Y2FeC4 is a metal, with no band gap.

Nb2SC is a metal, with no band gap.